Reported measurements

Fe2SiO4 (fayalite (olivine), adiabatic, recommended values, 298 K) | measured | elastic constant C23 92 GPa
MgSiO3 (protoenstatite, 298 K) | measured | elastic constant C23 70 GPa
U (α (orthorhombic)) | measured | elastic constant C23 108 GPa
(NH4)2SO4 (orthorhombic, 293 K) | measured | elastic constant C23 14.56 GPa
La1.86Sr0.14CuO4 (297 K) | measured | elastic constant C23 65 GPa
KAl3Si3O10(OH)2 (muscovite, 298 K) | measured | elastic constant C23 22 GPa
CuGeO3 (300 K) | measured | elastic constant C23 22.7 GPa
ScAlO3 (orthorhombic perovskite, orthorhombic axes, Pbnm setting) | measured | elastic constant C23 198 GPa
Mg1.8Fe0.2SiO4 (olivine, isothermal, 298 K) | measured | elastic constant C23 74.8 GPa
(NH4)2SO4 | measured | elastic constant C23 17.3 GPa
Si (axes 1 and 2 rotated 45 deg about cubic axis 3; line source at 22.5 deg; low sensitivity) | measured | elastic constant C23 63.6 GPa
Mg1.84Fe0.16SiO4 (olivine, 298 K) | measured | elastic constant C23 78 GPa
Bi2Mn4O10 (mullite-type, 298 K) | measured | elastic constant C23 187 GPa
Ni2SiO4 (olivine, 298 K) | measured | elastic constant C23 113 GPa
LiGaO2 | measured | elastic constant C23 31 GPa
Mn2SiO4 (olivine, 298 K) | measured | elastic constant C23 92 GPa
NH4LiSO4 (295.15 K) | measured | elastic constant C23 22.9 GPa
Ti (hexagonal, 298 K) | measured | elastic constant C23 69 GPa
Mn2SiO4 (400 K) | measured | elastic constant C23 90.6 GPa
Li2SO4(H2O) (293 K) | measured | elastic constant C23 3.68 GPa
NaNO2 | measured | elastic constant C23 14.6 GPa
Fe2SiO4 (fayalite, 300 K) | measured | elastic constant C23 94.5 GPa
Co2SiO4 (olivine, 298 K) | measured | elastic constant C23 103 GPa
Mg0.8Fe0.2SiO3 (orthorhombic pyroxene, 298 K) | measured | elastic constant C23 46 GPa